Experimental results

formula	linear thermal expansion coefficient (lab-measured) [10⁻⁶/K]
Sc2(MoO4)3 (orthorhombic, along b, 183 to 298 K)	10.82
Ir (293 K)	6.49
HfC (Fm-3m, NaCl type, 298 to 773 K)	6.31
CeO2 (Fm-3m, fluorite type, mean coefficient on heating, labelled alpha-1000)	12.6
PbTi0.48Zr0.52O3 (along 1, 400 K)	2
Al2Mo3O12 (Pbcn, orthorhombic, average linear, 773 to 1073 K)	-2.8
SiC (mean linear coefficient, 273 to 1273 K)	4.7
AlN (P63mc, wurtzite, 298 to 473 K)	4.03
Cu0.706Zn0.294 (α (fcc), 70-30 brass by weight, 293 to 473 K)	20
Cr2O3 (R-3c, corundum, along a, 1343 to 1743 K)	9.75
TiC (273 to 2048 K)	8.4
Mg (P63/mmc, polycrystal, hcp, 298 K)	24.8
Ca2MnO3.8F0.2 (I4/mmm, powder, K2NiF4 type, mean below 500 C, along a)	22.1
Al2O3 (ceramic, mean up to this temperature)	7.6
Au (273 to 373 K)	14.66
Mo0.66Re0.34 (50 wt% Re, well-annealed, provisional values, 293 K)	5.5